Sm (enthalpy of atomisation at 298 K, not 0 K, 298 K) | experimental | cohesive energy 207 kJ/mol
Pu (standard enthalpy of atomization) | experimental | cohesive energy 364 kJ/mol
Be (standard enthalpy of atomisation, not 0 K, 298 K) | experimental | cohesive energy 324 kJ/mol
Os (heat of sublimation) | experimental | cohesive energy 783 kJ/mol
Na (standard enthalpy of atomisation) | experimental | cohesive energy 108 kJ/mol
V (atomization enthalpy at 298 K, not 0 K, 298 K) | experimental | cohesive energy 516 kJ/mol
Al (enthalpy of formation of gas at 298 K, 298.15 K) | experimental | cohesive energy 326 kJ/mol
Ca (molar heat of atomization) | experimental | cohesive energy 178 kJ/mol